ZnFe2O4 (spinel) by measurement -> Néel temperature 9 K
MnCl2 (CdCl2 type) by measurement -> Néel temperature 1.96 K
MnAu2 by measurement -> Néel temperature 370 K
NpPt (Cmcm, CrB type) by measurement -> Néel temperature 27 K
FeO (rocksalt) by measurement -> Néel temperature 186 K
Gd0.6Lu0.4 by measurement -> Néel temperature 192 K
TbH2 (upper limit of incommensurate intermediate phase) by measurement -> Néel temperature 19 K
CsCoBr3 by measurement -> Néel temperature 28.3 K
MnTiO3 (ilmenite) by measurement -> Néel temperature 64 K
CoCl2(H2O)6 by measurement -> Néel temperature 2.3 K
YMnO3 (perovskite, onset of spin density wave order) by measurement -> Néel temperature 42 K
V2O3 (first-order, coincides with metal-insulator and structural transition) by measurement -> Néel temperature 150 K
Ta2Mn4O9 (corundum type) by measurement -> Néel temperature 104 K
DyBa2Cu3O7 (rare-earth moment ordering; oxygen content 7-x) by measurement -> Néel temperature 0.95 K
La2CuO4 (powder, oxygen-doped, after 100 bar O2 anneal at 500 C; approximate) by measurement -> Néel temperature 230 K
MnAs0.95P0.05 by measurement -> Néel temperature 240 K
Sr2IrO4 (canted antiferromagnet, weak ferromagnetism below this) by measurement -> Néel temperature 240 K
CoCl2 (hexagonal layered) by measurement -> Néel temperature 25 K
MnPS3 (C2/m, monoclinic) by measurement -> Néel temperature 78.6 K
UPt3 (hexagonal, small-moment order, approximate, not seen by NMR, muSR or thermodynamics) by measurement -> Néel temperature 6 K
Mn2SiO4 (tephroite) by measurement -> Néel temperature 50 K
NpAs (Fm-3m) by measurement -> Néel temperature 177 K
CuCl2 by measurement -> Néel temperature 24 K
SmNiO3 by measurement -> Néel temperature 225 K
CeB6 (CsCl-type cubic, zero field) by measurement -> Néel temperature 2.2 K
VFe2Se4 (C2/m) by measurement -> Néel temperature 155 K
KCuF3 (polytype a) by measurement -> Néel temperature 38 K
NiO (fcc) by measurement -> Néel temperature 525 K
GdNi2B2C by measurement -> Néel temperature 19.4 K
Gd2O2S (ceramic, approximate, magnetic phase transition) by measurement -> Néel temperature 5.2 K
RbNiCl3 by measurement -> Néel temperature 11 K
YBa2(Cu0.99Fe0.01)3O7 (ordering of Fe on Cu(1) sites, approximate) by measurement -> Néel temperature 1.5 K